compound	diffusion coefficient (experimental) [cm²/s]
Al (approximate value, for Cu, 773 K)	5e-10
Cu0.992In0.008 (polycrystal, for In, 1089 K)	9.8e-10
CdTe (interdiffusion, metal saturated, extrapolated to pure compound, for Hg, 823 K)	8e-13
Ti0.921Mo0.079 (bcc, impurity diffusion, for Zr, 1473 K)	7.24e-09
CdSe (minimum Cd pressure, for Se, 973 K)	2.44e-11
Pd0.448Au0.283Ag0.271 (ternary interdiffusion coefficient, direct term, Ag as dependent component, for Pd, 898 K)	1.1e-12
Fe (Im-3m, α, dilute solid solution, for C, 1073 K)	1.6e-06
Ag (for Ag, 1000 K)	1.1e-10
Fe (0-1.2 at% W, for W, 1603 K)	2.4e-09
Si (for H, 1500 K)	0.00024
Fe (for Cu, 1193 K)	2.2e-13
V5.0Zr77.5Ti17.5 (bcc, ternary interdiffusion, main coefficient, Ti as solvent, solvent-fixed frame, for V, 1073 K)	1.24e-09